Values from experiment

Experiment gives RbBr (180 K) a pressure derivative of the bulk modulus of 4.965.
Experiment gives NaBr (Fm-3m, NaCl structure) a pressure derivative of the bulk modulus of 5.44.
Experiment gives KF (Fm-3m, rocksalt, adiabatic) a pressure derivative of the bulk modulus of 5.26.
Experiment gives H (solid) a pressure derivative of the bulk modulus of 7.3.
Experiments find that CsCdF3 (Pm-3m, cubic perovskite, adiabatic modulus, isothermal pressure derivative, 298 K) has a pressure derivative of the bulk modulus of 6.1.
Experiment gives BeO (P63mc, bromellite, adiabatic bulk modulus, isothermal pressure derivative) a pressure derivative of the bulk modulus of 5.52.
Experiments find that H2O (ice VII, high-pressure phase, extrapolated to zero pressure, 298 K) has a pressure derivative of the bulk modulus of 4.15.
Experiments find that GeO2 (quartz) has a pressure derivative of the bulk modulus of 6.8.
Experiment gives U a pressure derivative of the bulk modulus of 6.2.
Experiments find that BaCl2 has a pressure derivative of the bulk modulus of 7.4.
Experiments find that Mn1.62Fe1.38Al2Si3O12 (Ia-3d, garnet, adiabatic modulus) has a pressure derivative of the bulk modulus of 4.95.
Experiment gives CuFeO2 (powder, delafossite, 3rd-order Birch-Murnaghan fit to 10 GPa) a pressure derivative of the bulk modulus of 2.6.